compound, source, Debye temperature [K]
Ti (calorimetric), lab-measured, 428
"BaY2F8 (from 1.5-25 K data, calorimetric)", lab-measured, 389
"Co (P63/mmc, hcp)", lab-measured, 390
"La (chosen to fit specific heat at 100-300 K, calorimetric, 100 to 300 K)", lab-measured, 150
"Ar (solid, limit as T approaches 0 K)", lab-measured, 93
CuInSe2 (limit T to 0 K), lab-measured, 222
"K (high-temperature value, from about a third of theta to theta, resistivity)", lab-measured, 110
"Mg (from about half the Debye temperature up to it, calorimetric)", lab-measured, 325
Hg5In2Te8 (77 K), lab-measured, 142
"Al2SiO5 (sillimanite, elastic)", lab-measured, 772
ThN (calorimetric), lab-measured, 284
"DyBa2Cu4O8 (Dy124, effective value at 100 K, calorimetric, 100 K)", lab-measured, 445
"W (from specific heat between 1/3 and 2/3 of theta, calorimetric)", lab-measured, 315
"Al (limit T to 0 K, elastic, 0 K)", lab-measured, 428
"CaF2 (Fm-3m, fluorite, elastic)", lab-measured, 519
"MgO (from elastic constants, elastic)", lab-measured, 969
"Mo0.7Re0.3 (Im-3m, bcc, calorimetric)", lab-measured, 395
"Sn (polycrystal, from room-temperature elastic constants, elastic, 298 K)", lab-measured, 185
"LaPd2Sb2 (P4/nmm, polycrystal, CaBe2Ge2 type, calorimetric)", lab-measured, 210
"Zn (P63/mmc, hcp, elastic)", lab-measured, 307
"HgSe (F-43m, zinc blende, extrapolated to 0 K, calorimetric, 0 K)", lab-measured, 142
"La2S3 (β (tetragonal), from heat capacity at 70 K; under 2% α-phase impurity, calorimetric, 70 K)", lab-measured, 320
"Rb (approximate, rounded value)", lab-measured, 65
Ni (moderate-temperature value), lab-measured, 375